Reported measurements

Se (polycrystal, for Tl, 333 to 423 K) by measurement -> activation energy of diffusion 16.6 kcal/mol
Mo (for W) by measurement -> activation energy of diffusion 112.9 kcal/mol
Ni0.507Al0.493 (δ, for Co, 1423 to 1623 K) by measurement -> activation energy of diffusion 80.6 kcal/mol
Ti (Im-3m, β (bcc), high-temperature range of non-Arrhenius data, single-process fit, for Fe, 1673 to 1923 K) by measurement -> activation energy of diffusion 38 kcal/mol
Ag (Fm-3m, fcc, for Ag, 873 to 1221 K) by measurement -> activation energy of diffusion 45.5 kcal/mol
Cu0.92Be0.08 (for Be, 973 to 1123 K) by measurement -> activation energy of diffusion 37 kcal/mol
Au0.8Ni0.2 (polycrystal, for Ni) by measurement -> activation energy of diffusion 47.8 kcal/mol
Ti (polycrystal, β, higher-energy term of two, for Mo, 1173 to 1873 K) by measurement -> activation energy of diffusion 73 kcal/mol
Ti (polycrystal, β, first of two listed Arrhenius terms, for Sn, 1223 to 1873 K) by measurement -> activation energy of diffusion 31.6 kcal/mol
Zn0.998Cu0.002 (for Zn, in the basal plane) by measurement -> activation energy of diffusion 26 kcal/mol
Hf (polycrystal, β, 97.9% pure, for Hf, 2068 to 2268 K) by measurement -> activation energy of diffusion 38.7 kcal/mol
Ni (chemical diffusion, 0-0.7 at% Al, for Al, 1373 to 1553 K) by measurement -> activation energy of diffusion 64 kcal/mol
Fe0.887Si0.113 (polycrystal, for Fe, 1073 to 1573 K) by measurement -> activation energy of diffusion 51.1 kcal/mol
Ag (for Fe) by measurement -> activation energy of diffusion 49 kcal/mol
U (Im-3m, gamma (bcc), for U) by measurement -> activation energy of diffusion 26.5 kcal/mol
Co (paramagnetic, Curie point to 1300 C, for Zn) by measurement -> activation energy of diffusion 60.8 kcal/mol
Ag0.9255Sn0.0745 (polycrystal, for Ag, 973 to 1123 K) by measurement -> activation energy of diffusion 37 kcal/mol
SiO2 (amorphous, silica glass, network oxygen self-diffusion, for O, 1473 to 1673 K) by measurement -> activation energy of diffusion 108 kcal/mol
Ni (fcc, for C) by measurement -> activation energy of diffusion 33 kcal/mol
Al (Fm-3m, fcc, couple with Cu-Al eutectic, for Cu, 713 to 813 K) by measurement -> activation energy of diffusion 34.9 kcal/mol
TiO2 (for O) by measurement -> activation energy of diffusion 65 kcal/mol
Ta (for U, 1873 to 2423 K) by measurement -> activation energy of diffusion 84.4 kcal/mol
Zr (polycrystal, β, low-temperature term of two-exponential fit, for Mo, 1173 to 1908 K) by measurement -> activation energy of diffusion 35.2 kcal/mol
Pd (polycrystal, for Fe, 1373 to 1523 K) by measurement -> activation energy of diffusion 62.1 kcal/mol